MgCO3 (magnesite, specific gravity) by measurement -> density 3 g/cm³